Values from experiment

| formula | heat capacity [J/(mol K)], measured |
|---|---|
| U (orthorhombic, 293 K) | 27.4 |
| FeS2 | 65.3 |
| Al (mean over 0 to 100 C, 273 to 373 K) | 24.3 |
| Mo (listed as c_v, 293 K) | 24.1 |
| Sn (β, 298 K) | 26.99 |
| MgCr2O4 (Fd-3m, spinel, 298 K) | 126.8 |
| LiBr (298.15 K) | 48.94 |
| Re3As7 (298.15 K) | 248.64 |
| NaH (298 K) | 36 |
| Al (polycrystal, EC-0 conductor grade, annealed) | 24 |
| V2O5 (Pmmn, shcherbinaite, 298 K) | 127.74 |
| Al(OH)3 (P21/c, gibbsite, 298 K) | 93.1 |